{"formula": "Sm2O3 (298 K)", "source": "measured", "formation enthalpy [kJ/mol]": -1820}
{"formula": "Sm2O3 (B-type monoclinic)", "source": "measured", "formation enthalpy [kJ/mol]": -1820}
{"formula": "KH2PO4 (298 K)", "source": "measured", "formation enthalpy [kJ/mol]": -1570}
{"formula": "Mn7SiO12 (braunite, 298.15 K)", "source": "measured", "formation enthalpy [kJ/mol]": -4260}
{"formula": "CrSi (P213, B20, 298 K)", "source": "measured", "formation enthalpy [kJ/mol]": -71}
{"formula": "AlTi3 (ε)", "source": "measured", "formation enthalpy [kJ/mol]": -110}
{"formula": "TlBr (298 K)", "source": "measured", "formation enthalpy [kJ/mol]": -173}
{"formula": "NbBe12 (298.15 K)", "source": "measured", "formation enthalpy [kJ/mol]": -126}